Reported measurements

Experiments find that FeSe (P4/nmm, tetragonal) has a unit cell of a = 3.765 Å, c = 5.518 Å.

Experiment gives Mn4Dy6(SiO4)6(OH)2 (P63/m, apatite) a unit cell of a = 9.33 Å, c = 6.68 Å.

Experiment gives K10Zn4Ge4S17 (cubic) a unit cell of a = 9.817 Å.

Experiment gives Tm10Ni9In20 (Ho10Ni9In20 type) a unit cell of a = 13.251 Å, c = 9.06 Å.

Experiment gives HfN (Fm-3m, rock-salt) a unit cell of a = 4.525 Å.

Experiments find that Co2.85Tb4.15B6 (R-3m, powder, Co2Pr5B6 type) has a unit cell of a = 5.4 Å, c = 23.2 Å.

Experiment gives AlPd (Pm-3m, β) a unit cell of a = 3.036 Å.

Experiment gives Ge (Fd-3m, diamond, undoped, 298 K) a unit cell of a = 5.657 Å.

Experiments find that K6C60 (body-centered cubic) has a unit cell of a = 11.39 Å.

Experiments find that Ca6Si10O26(H2O)3 (truscottite) has a unit cell of a = 9.72 Å, c = 18.71 Å.

Experiments find that Na0.855K0.045Ba0.1Nb0.9Ti0.1O3 (ceramic, tetragonal perovskite) has a unit cell of a = 3.927 Å, c = 3.964 Å.

Experiment gives Gd2Cl3 (Gd2Cl3 type) a unit cell of a = 15.231 Å, b = 3.895 Å, c = 10.175 Å.

Experiment gives K2ZnGeO4 (powder, stuffed cristobalite type) a unit cell of a = 11.077 Å, b = 5.522 Å, c = 15.847 Å.

Experiments find that BP ((111) face) has a unit cell of a = 4.536 Å.

Experiments find that Mn3As (D0_d, pseudo-tetragonal) has a unit cell of a = 3.788 Å, b = 3.788 Å, c = 16.29 Å.

Experiments find that Zr3Rh5 (Pu3Pd5-type) has a unit cell of a = 8.66 Å, b = 6.986 Å, c = 8.622 Å.

Experiments find that ZrScMo2VO12 (orthorhombic, Pbcn setting, 298 K) has a unit cell of a = 13.166 Å, b = 9.494 Å, c = 9.586 Å.

Experiment gives Fe8N (α′, body-centred tetragonal) a unit cell of a = 2.86 Å, c = 3.15 Å.

Experiments find that La0.8Ca0.2MnO3 (ceramic, orthorhombic perovskite) has a unit cell of a = 5.483 Å, b = 7.76 Å, c = 5.455 Å.

Experiment gives CsBa2SnS4Cl (α, monoclinic) a unit cell of c = 12.598 Å.

Experiment gives PrCrO3 (perovskite, pseudocubic cell) a unit cell of a = 3.89 Å.

Experiment gives Na2O (Fm-3m, antifluorite) a unit cell of a = 5.56 Å.

Experiments find that Ce2Pb(SiS4)2 has a unit cell of a = 9.003 Å, c = 26.765 Å.

Experiments find that ZnGa6Pb5S15 (orthorhombic) has a unit cell of a = 22.232 Å, b = 17.933 Å, c = 6.225 Å.

Experiment gives U2MoO8 a unit cell of a = 6.734 Å, b = 23.24 Å, c = 4.115 Å.

Experiments find that Ni3Ta (polycrystal, monoclinic, phase within multiphase Ni-Al-Ta alloy, dissolves about 2-3 at.% Al) has a unit cell of c = 25.218 Å.

Experiments find that AgGaGe2Se6 (orthorhombic γ-phase) has a unit cell of a = 12.497 Å.

Experiment gives Cr2FeO4 (spinel) a unit cell of a = 8.361 Å.

Experiments find that Pu (γ, face-centered orthorhombic, 508 K) has a unit cell of a = 3.159 Å, b = 5.768 Å, c = 10.162 Å.

Experiments find that TeI4 (I41/amd, tetragonal) has a unit cell of a = 16.12 Å, c = 11.2 Å.

Experiment gives Pr2Si2O7 (G-type (β-Ca2P2O7)) a unit cell of a = 5.405 Å, b = 8.674 Å, c = 12.996 Å.

Experiments find that Er4S3(Si2O7) (tetragonal) has a unit cell of c = 13.486 Å.